Experiment gives KCoF3 (Pm-3m, cubic perovskite, from Hill-average sound velocities, elastic, 298 K) a Debye temperature of 438.4 K. Experiment gives Zn (low-temperature value) a Debye temperature of 327 K. Experiments find that Mo4O11 (η, calorimetric) has a Debye temperature of 330 K. Experiments find that Nb3Ge (300 K) has a Debye temperature of 378 K. Experiment gives PrOs4As12 (skutterudite, from fit above 10 K, calorimetric) a Debye temperature of 260 K. Experiments find that EuBa2Fe0.03Cu2.97O7 (powder, 57Fe on copper sites only, from recoil-free fraction, in the basal plane) has a Debye temperature of 340 K. Experiments find that Cd (from elastic constants extrapolated to 0 K, elastic) has a Debye temperature of 200 K. Experiments find that NaClO3 (from elastic constants, ClO3 counted as one unit, elastic) has a Debye temperature of 237 K. Experiments find that LiF (chosen to fit specific heat at 100-300 K, calorimetric, 100 to 300 K) has a Debye temperature of 650 K. Experiments find that Pb (Debye-model fit to specific heat, calorimetric) has a Debye temperature of 95 K. Experiment gives LiTaO3 (R3c, tantalum-rich crystal, from measured elastic constants, elastic) a Debye temperature of 504 K. Experiment gives TaSi2 (Bloch-Grüneisen fit, current along given direction, along [0001], resistivity) a Debye temperature of 366 K. Experiment gives Mg (Debye fit near T/theta = 0.3, calorimetric) a Debye temperature of 330 K. Experiment gives RhCr3 (Pm-3n, β A15) a Debye temperature of 460 K. Experiments find that La0.5Ca0.5Mn0.9Cu0.1O3 (calorimetric) has a Debye temperature of 460 K. Experiment gives ScB2 (calorimetric) a Debye temperature of 790 K.